Values from experiment

Al2O3 (ceramic, 99.5 wt% pure, density 3870 kg/m3) | measured | breakdown field 0.866 MV/cm
GaAs (approximate, 298 K) | measured | breakdown field 0.4 MV/cm
CuCl (grown with 2 mol% SrCl2 flux) | measured | breakdown field 0.0145 MV/cm
InP (F-43m, zincblende, approximate, 300 K) | measured | breakdown field 0.5 MV/cm
Si (critical avalanche field) | measured | breakdown field 0.3 MV/cm
SiC (P63mc, 4H, avalanche breakdown, along c) | measured | breakdown field 5.9 MV/cm
BeO (P63mc, wurtzite) | measured | breakdown field 0.118 MV/cm
Si | measured | breakdown field 0.41 MV/cm